## MgF2
Measured results
refractive index: 1.391

## YAl3(BO3)4 (R32, at 1064 nm, along c)
Measured results
refractive index: 1.6869

## RbH2PO4 (at 300 nm, tetragonal, in the basal plane)
Measured results
refractive index: 1.5434

## ZnSe (8-12 um infrared band)
Measured results
refractive index: 2.41

## LiIO3 (at 1529.6 nm, along c, 298 K)
Measured results
refractive index: 1.7101

## KAl3Si3O10(OH)2 (at 670 nm, muscovite, greatest principal value)
Measured results
refractive index: 1.5943

## CuGaSe2 (at 1600 nm, in the basal plane, 298 K)
Measured results
refractive index: 2.7587

## K2PdCl4 (at 589 nm, along c)
Measured results
refractive index: 1.523

## Rh (at 427.5 nm)
Measured results
refractive index: 1.63

## SrCu(Si2O5)2 (at 589 nm, least principal value)
Measured results
refractive index: 1.588

## Ca3Al2(SiO4)3 (at 589 nm, grossular)
Measured results
refractive index: 1.73

## Na2K4(SO4)3 (at 589 nm, aphthitalite, along c)
Measured results
refractive index: 1.4965